Reported measurements

composition & method & formation enthalpy [kcal/mol] \\
\hline
KF (293 K) & experiment & -134 \\